Measured properties

Task: give the experimental result for Al (approximate value, for Al).
Answer: vacancy formation energy 0.6 eV

Task: give the experimental result for Pt (fcc).
Answer: vacancy formation energy 1.5 eV

Q: What vacancy formation energy has been measured for Au (Fm-3m, fcc, single vacancy, reanalysis of the same data combined with self-diffusion results)?
A: 0.86 eV.

Q: What vacancy formation energy has been measured for Pt?
A: 1.3 eV.

Q: What vacancy formation energy has been measured for Ge (from quenched-in thermal acceptors)?
A: 2 eV.

Task: give the experimental result for Ti66.4Al33.6 (P63/mmc, DO19, effective formation enthalpy).
Answer: vacancy formation energy 1.6 eV

Task: give the experimental result for Al (fcc).
Answer: vacancy formation energy 0.67 eV

Task: give the experimental result for NiAl (bulk thermal vacancy).
Answer: vacancy formation energy 0.64 eV